Values from experiment

In the laboratory, Ca5(PO4)3F (at 589 nm, fluorapatite, natural mineral, green, Canada, along c) shows a refractive index of 1.6.
In the laboratory, GeO2 (hexagonal) shows a refractive index of 1.7.
According to lab measurements, Al2(SO4)3(H2O)18 (at 589 nm, least principal value, 293 K) has a refractive index of 1.5.
According to lab measurements, Si3N4 (amorphous, film, 260 nm thick slab) has a refractive index of 2.